Values from experiment

Q: What unit cell has been measured for KMg(H2O)2(BP2O8)(H2O) (hexagonal)?
A: a = 9.463 Å, c = 15.815 Å.

Task: give the experimental result for LuFe2B2 (I4/mmm, ThCr2Si2 type, 298 K).
Answer: unit cell a = 3.499 Å, c = 9.288 Å

Q: What unit cell has been measured for ZrSiSe (tetragonal)?
A: a = 3.63 Å.

Task: give the experimental result for Nb6Co16Ge7 (Fm-3m, Mg6Cu16Si7 type).
Answer: unit cell a = 11.495 Å

Q: What unit cell has been measured for ZnMn2O4 (tetragonally distorted spinel)?
A: a = 8.087 Å, c = 9.254 Å.

Task: give the experimental result for Cr(NH3)6(ClO4)3 (Fm-3m, (NH4)3AlF6 type).
Answer: unit cell a = 11.55 Å

Task: give the experimental result for Zr5Si3.
Answer: unit cell a = 7.89 Å, c = 5.55 Å

Q: What unit cell has been measured for PbFe3(PO4)(SO4)(OH)6 (corkite, synthetic)?
A: a = 7.308 Å, c = 16.855 Å.